Experimental results

MgBaF4 (orthorhombic, Hill average of measured single-crystal constants, 293 K) by measurement -> shear modulus 33.18 GPa
ZnO by measurement -> shear modulus 44.3 GPa
Zn (minimum over crystal directions) by measurement -> shear modulus 27.6 GPa
GeO2 (P42/mnm, rutile structure, isotropic average, 298 K) by measurement -> shear modulus 150.8 GPa
TiB2 (ceramic) by measurement -> shear modulus 241 GPa
Cu by measurement -> shear modulus 48.3 GPa
Ag (resolved on {111}<11-2>, 1/(4 S1313) from elastic compliances, along [11-2], 298 K) by measurement -> shear modulus 19.7 GPa
Mg3Al2Si3O12 (pyrope, garnet, 298 K) by measurement -> shear modulus 92 GPa
Mg0.75Fe0.25Al2O4 (Fd-3m, spinel, Hill average from single-crystal constants) by measurement -> shear modulus 96.35 GPa
Mg (angle as printed, along 44.5°) by measurement -> shear modulus 18.03 GPa
Ni by measurement -> shear modulus 77.3 GPa
Zn (polycrystal, rolled, 298 K) by measurement -> shear modulus 31 GPa
Ni (fcc) by measurement -> shear modulus 86 GPa
Si (Voigt average from single-crystal elastic constants) by measurement -> shear modulus 68.1 GPa
B2O3 (amorphous, glass, 543 K) by measurement -> shear modulus 5.78 GPa
Pu (polycrystal, α, extrapolated to X-ray density, 303 K) by measurement -> shear modulus 43.4 GPa
Al2O3 (ceramic, cutting tool ceramic) by measurement -> shear modulus 153 GPa
ZnSe by measurement -> shear modulus 29.1 GPa
C (Fd-3m, film, diamond, polycrystalline optical-grade CVD film, average of six samples) by measurement -> shear modulus 514 GPa
Ir by measurement -> shear modulus 217 GPa
Sc (P63/mmc, α, close-packed hexagonal, 300 K) by measurement -> shear modulus 29.1 GPa
SiO2 (amorphous, annealed glass, 298 K) by measurement -> shear modulus 31.26 GPa
Ho by measurement -> shear modulus 27.24 GPa
B4C by measurement -> shear modulus 201 GPa
Tl by measurement -> shear modulus 2.67 GPa
PbS (300 K) by measurement -> shear modulus 27.4 GPa
Al68.7Pd21.7Mn9.6 (icosahedral quasicrystal, 298 K) by measurement -> shear modulus 65 GPa
SiO2 (amorphous, drawn fibre, 30 um diameter, +/-20%) by measurement -> shear modulus 35 GPa
Al (approximate value) by measurement -> shear modulus 26 GPa
MgSiO3 (ilmenite, Voigt-Reuss-Hill average, 298 K) by measurement -> shear modulus 132 GPa
ZrNiSn (polycrystal, half-Heusler, isotropic polycrystal, printed as c44) by measurement -> shear modulus 75.1 GPa
Li (Im-3m, bcc) by measurement -> shear modulus 4.23 GPa